Laboratory data

AgNO2 (Imm2, orthorhombic, for Ag-O) was studied experimentally, and its bond length equals 2.4 Å. NaCl (solid compared with melt, probably near melting point, for Na-Cl) was studied experimentally, and its bond length equals 3 Å. As measured, Eu5Sn3S12 (Pmc21, shortest bond at Eu(5) site, for Eu-S) is found to have a bond length of 2.8 Å. NdB6 (Pm-3m, CaB6 type, between B6 octahedra, for B-B) was studied experimentally, and its bond length equals 1.6 Å. As measured, FeF3 (amorphous, film, for Fe-F) is found to have a bond length of 1.9 Å. As measured, CoSbS (Pbca, pararammelsbergite type, shortest of three, for Co-S, 298 K) is found to have a bond length of 2.3 Å. Na6Si2Te6 (P21/c, K6Sn2Te6 type, for Si-Si) was studied experimentally, and its bond length equals 2.4 Å. As measured, FeAsS (P21/c, arsenopyrite, for Fe-As) is found to have a bond length of 2.3 Å. MnAs (P63/mmc, NiAs type, for Mn-As) was studied experimentally, and its bond length equals 2.6 Å. As measured, Pu (Fm-3m, δ, fcc, for Pu-Pu, 593 K) is found to have a bond length of 3.3 Å. Th(NO3)4(H2O)5 (water-nitrate bond with O...O 2.95 A, angle 148 deg, for O-H) was studied experimentally, and its bond length equals 0.98 Å. S (β-S8, for S-S) was studied experimentally, and its bond length equals 2 Å. As measured, Gd33Fe67 (amorphous, for Gd-Gd) is found to have a bond length of 3.5 Å. Ti6Sn5 (P63/mmc, α, hP22, for Ti-Ti) was studied experimentally, and its bond length equals 2.8 Å. H2O (ice VII, average hydrogen-bond length, for O-O, 110 K) was studied experimentally, and its bond length equals 3 Å. As measured, Mn7SiO12 (braunite, Mn3+ M3 site, mean of six bonds, for Mn-O) is found to have a bond length of 2 Å. As measured, KAu(CN)4(H2O) (water, first H, for O-H) is found to have a bond length of 0.92 Å. As measured, Pu (δ′ (body-centered tetragonal), for Pu-Pu) is found to have a bond length of 3.2 Å. As measured, Ho (P63/mmc, hcp, for Ho-Ho) is found to have a bond length of 3.5 Å. As measured, MnAs (Mn-Mn spacing, equal to c/2, for Mn-Mn, along c) is found to have a bond length of 2.8 Å. As measured, Ca(Ca0.67Mn0.33)(SiO3OH)(OH) (poldervaartite, average over silicate tetrahedra, for Si-O) is found to have a bond length of 1.6 Å. As measured, FeS2 (Pnnm, marcasite, shorter of two distances, for Fe-S) is found to have a bond length of 2.2 Å. Ne (solid, for Ne-Ne, 4 K) was studied experimentally, and its bond length equals 3.2 Å. Al2Au (antifluorite, for Al-Au) was studied experimentally, and its bond length equals 2.6 Å. KCrF3 (shortest bond of Jahn-Teller distorted octahedron, for Cr-F) was studied experimentally, and its bond length equals 1.9 Å. HgO (cinnabar type, shortest of three distinct Hg-X distances, for Hg-O) was studied experimentally, and its bond length equals 2 Å. As measured, PbCuAsO4 (P-1, for As-O) is found to have a bond length of 1.7 Å. As measured, La2CuO4 (in-plane, within CuO2 sheet, for Cu-O) is found to have a bond length of 1.9 Å. As measured, ZnF2(Pb5(CrO4)3SiO4)2 (P-1, hemihedrite, Si-O(15), for Si-O) is found to have a bond length of 1.6 Å. NaCl (rock-salt, for Na-Cl) was studied experimentally, and its bond length equals 2.8 Å. As measured, Co2P2O7 (P21/c, α, to bridging oxygen of diphosphate, for P-O, 298 K) is found to have a bond length of 1.6 Å. As measured, KAl2Si3AlO10(OH)2 (muscovite, mean of six, octahedral M1 site, for Al-O) is found to have a bond length of 1.9 Å.